composition, source, Debye temperature [K]
"Al62Cu25.5Fe12.5 (icosahedral quasicrystal, Mackay-type, calorimetric)", measured, 425
Li, measured, 352
"Li (low-temperature limit where available, calorimetric)", measured, 369
Co, measured, 445
Ar (solid), measured, 90
"Pt (effective Debye-Waller temperature, 195Au source in Pt)", measured, 234
Ge (pure), measured, 374
"Cu (fit to heat capacity over whole temperature range, calorimetric)", measured, 309
"Nb (calorimetric, 2 to 20 K)", measured, 230
"Sn (white, elastic, 0 K)", measured, 202
"Ag (limit T to 0 K, elastic)", measured, 226
"Mo (limit T to 0 K, calorimetric)", measured, 423
"Pb (fit over the temperature range, calorimetric, 14 to 573 K)", measured, 88
"RbBr (Fm-3m, NaCl structure, low-temperature limit, elastic, 0 K)", measured, 136
CsCl (cubic), measured, 175
"Rh (Fm-3m, fcc, 0 K)", measured, 480